## RbO2 (298 K)
Experimental results
formation enthalpy: -66.6 kcal/mol

## KIO3 (monoclinic, 298 K)
Experimental results
formation enthalpy: -121.5 kcal/mol

## Fe2SiO4 (Fd-3m, spinel, 298 K)
Experimental results
formation enthalpy: -350 kcal/mol

## TlBr3 (298 K)
Experimental results
formation enthalpy: -59 kcal/mol

## V5Si3 (298 K)
Experimental results
formation enthalpy: -110.5 kcal/mol

## Mo2B (298 K)
Experimental results
formation enthalpy: -25.5 kcal/mol

## RbOH(H2O) (298 K)
Experimental results
formation enthalpy: -178.98 kcal/mol

## Rb2O4 (298 K)
Experimental results
formation enthalpy: -126.2 kcal/mol

## (NH4)2SO3 (298 K)
Experimental results
formation enthalpy: -212.3 kcal/mol

## ScN (298 K)
Experimental results
formation enthalpy: -68 kcal/mol

## CaZn2 (298 K)
Experimental results
formation enthalpy: -22.5 kcal/mol

## LiH (Fm-3m, NaCl type)
Experimental results
formation enthalpy: -21.666 kcal/mol

## OsCl4 (298 K)
Experimental results
formation enthalpy: -60.9 kcal/mol

## Li4SiO4 (298 K)
Experimental results
formation enthalpy: -556.9 kcal/mol

## KAlH4 (crystalline, 298 K)
Experimental results
formation enthalpy: -39.8 kcal/mol

## Cu(N3)2 (298 K)
Experimental results
formation enthalpy: 143 kcal/mol

## RbOH (298 K)
Experimental results
formation enthalpy: -101.2 kcal/mol

## ZnF2 (P42/mnm, rutile, 298 K)
Experimental results
formation enthalpy: -182.7 kcal/mol

## MgO (powder, finely divided)
Experimental results
formation enthalpy: -142.95 kcal/mol

## Be(OH)2 (β)
Experimental results
formation enthalpy: -216.4 kcal/mol

## K2S2O7
Experimental results
formation enthalpy: -474.2 kcal/mol

## NH4NCO (cyanate)
Experimental results
formation enthalpy: -74.7 kcal/mol

## Co(IO3)2(H2O)2 (298 K)
Experimental results
formation enthalpy: -264.9 kcal/mol

## BeCl2 (β, 298 K)
Experimental results
formation enthalpy: -118.5 kcal/mol